## Mn1.03Fe1.97O4 (4.2 K)
Measured results
saturation moment per atom: 0.657 μB

## Fe0.75Rh0.25
Measured results
saturation moment per atom: 2.39 μB

## Fe80B20 (amorphous, approximate value, per Fe atom)
Measured results
saturation moment per atom: 1.6 μB

## YCu3Mn4O12
Measured results
saturation moment per atom: 0.47 μB

## CoCr2O4 (measured at 10 kOe, 4.2 K)
Measured results
saturation moment per atom: 0.0257 μB

## Co (saturation value at 0 K, 0 K)
Measured results
saturation moment per atom: 1.716 μB

## GdTiO3 (at high field)
Measured results
saturation moment per atom: 1.16 μB

## BaFe12O19 (magnetoplumbite, 293 K)
Measured results
saturation moment per atom: 0.447 μB